formula, source, melting point [°C]
K2BaCl4, experimental, 662
USb (face-centred cubic), experimental, 1850